Values from experiment

By experiment, one obtains for Na2SO4(H2O)10 (mirabilite, 298 K) a formation enthalpy of -4327.3 kJ/mol.
By experiment, one obtains for FeSO4 (298 K) a formation enthalpy of -920 kJ/mol.
By experiment, one obtains for Fe3Si (298 K) a formation enthalpy of -93.8 kJ/mol.
By experiment, one obtains for Pr(HSeO3)3 (powder, 298 K) a formation enthalpy of -2212.5 kJ/mol.
Measurements on NH4HF2 (orthorhombic, 298 K) yield a formation enthalpy of -807 kJ/mol.
Measurements on TiH2 (298 K) yield a formation enthalpy of -144 kJ/mol.
Measurements on PbCl2 (cotunnite, 298 K) yield a formation enthalpy of -360.7 kJ/mol.
By experiment, one obtains for Sb2O3 (Pccn, valentinite, 298.15 K) a formation enthalpy of -706.1 kJ/mol.
Measurements on Pb(BO2)2 (298 K) yield a formation enthalpy of -1556 kJ/mol.
By experiment, one obtains for FeCl2 (298 K) a formation enthalpy of -342.67 kJ/mol.
Measurements on S (monoclinic, 298 K) yield a formation enthalpy of 0.36 kJ/mol.
By experiment, one obtains for SrCl2 (standard enthalpy, from Born-Haber cycle data) a formation enthalpy of -828 kJ/mol.
Measurements on Na2PtBr6(H2O)6 (298 K) yield a formation enthalpy of -2707 kJ/mol.
By experiment, one obtains for Li2S (298 K) a formation enthalpy of -441 kJ/mol.
By experiment, one obtains for CuFe2O4 (tetragonal, 298 K) a formation enthalpy of -969 kJ/mol.
Measurements on UOBr2 (re-evaluated from oxidation in HCl-FeCl3 solution, 298.15 K) yield a formation enthalpy of -979.5 kJ/mol.